## NpO2 (237Np, against Am metal source, for Np, 4.2 K)
Lab-measured results
isomer shift: 7.5 mm/s

## Fe0.7Si0.3 (powder, bcc, relative to alpha-Fe at room temperature, average over hyperfine field distribution, for Fe, 298 K)
Lab-measured results
isomer shift: 0.3 mm/s

## Te(OH)6 (against 125I/Cu, for Te, 78 K)
Lab-measured results
isomer shift: -1.15 mm/s

## SbSeBr (against CaSnO3 (121Sn source), for Sb, 77 K)
Lab-measured results
isomer shift: -14.6 mm/s

## Fe2.75Cr0.25Al0.5Si0.5 (relative to alpha-Fe; Fe with 4 Fe nearest neighbours (A,C site), for Fe, 298 K)
Lab-measured results
isomer shift: 0.201 mm/s

## Ba7CuFe6F34 (C2/m, relative to metallic iron, site 2 (4i), for Fe, 77 K)
Lab-measured results
isomer shift: 0.534 mm/s

## NpO2 (237Np, against Th(Am) source, for Np, 4.2 K)
Lab-measured results
isomer shift: 3.5 mm/s

## SrFeO2.86 (relative to metallic iron, Fe3+ site, for Fe, 298 K)
Lab-measured results
isomer shift: 0.485 mm/s

## K0.9Na0.1Al1.7Fe0.2Mg0.1AlSi3O10(OH)2 (mica, against Fe metal; octahedral Fe2+, 8% of area, for Fe, 298 K)
Lab-measured results
isomer shift: 1.21 mm/s

## SnCl2 (relative to SnO2, for Sn)
Lab-measured results
isomer shift: 4.15 mm/s

## FeF2 (against 310 stainless steel, for Fe, 298 K)
Lab-measured results
isomer shift: 1.4 mm/s

## Gd2FeNbO7 (powder, distorted pyrochlore, relative to alpha-Fe; outer doublet, one of three Fe sites, for Fe, 298 K)
Lab-measured results
isomer shift: 0.24 mm/s

## SnF2 (powder, relative to CaSnO3 at room temperature, for Sn, 298 K)
Lab-measured results
isomer shift: 3.42 mm/s

## Co(NH3)6FeCl6 (relative to metallic iron, for Fe)
Lab-measured results
isomer shift: 0.54 mm/s

## Fe2O3 (R-3c, powder, hematite, relative to metallic Fe; mixed with ZnO, heated 490 C for 2 h, for Fe, 298 K)
Lab-measured results
isomer shift: 0.363 mm/s

## EuLa2S4 (151Eu, Eu2+, against Eu2O3, for Eu, 298 K)
Lab-measured results
isomer shift: -12.9 mm/s

## EuBa2Fe0.03Cu2.97O7 (powder, against natural iron; doublet A, gamma ray perpendicular to c, for Fe, 77 K)
Lab-measured results
isomer shift: 0.12 mm/s

## Eu(ClO4)3 (against Eu2O3, for Eu, 298 K)
Lab-measured results
isomer shift: -0.81 mm/s

## Fe0.921C0.079 (martensite, against α-Fe; Fe nearest neighbour to tetrahedral C, for Fe, 77 K)
Lab-measured results
isomer shift: 0.12 mm/s

## Tl (dilute 119Sn impurity in host metal, relative to alpha-Sn, for Sn, 298 K)
Lab-measured results
isomer shift: 1.01 mm/s

## Sn0.33TaS2 (relative to beta-Sn, for Sn)
Lab-measured results
isomer shift: 1.23 mm/s

## Fe2TiO5 (powder, pseudobrookite, orthorhombic, against iron metal, 8f site, prepared at 800 °C for 120 h, for Fe, 298 K)
Lab-measured results
isomer shift: 0.39 mm/s

## Au (relative to Au in Pt (197Au, 77 keV), for Au)
Lab-measured results
isomer shift: -1.23 mm/s

## Mg1.678Fe0.273Mn0.016Ca0.021Ti0.001Cr0.018Si1.982Al0.012O6 (orthopyroxene, relative to alpha iron, Fe2+ at M2 site, for Fe, 300 K)
Lab-measured results
isomer shift: 1.14 mm/s